EuF2 (Fm-3m, fluorite, 298 K) | measured | zone-centre LO phonon 347 cm⁻¹
GaN (P63mc, wurtzite, E1, 298 K) | measured | zone-centre LO phonon 749 cm⁻¹
LiH (Fm-3m, NaCl type) | measured | zone-centre LO phonon 1120 cm⁻¹
AlP (cubic) | measured | zone-centre LO phonon 501 cm⁻¹
In0.38Ga0.62As (F-43m, film, zincblende, GaAs-type mode, 298 K) | measured | zone-centre LO phonon 277 cm⁻¹
GaSb (F-43m, zincblende, 300 K) | measured | zone-centre LO phonon 241 cm⁻¹
SiC (3C) | measured | zone-centre LO phonon 972 cm⁻¹
GaN (P63mc, wurtzite, E1) | measured | zone-centre LO phonon 741 cm⁻¹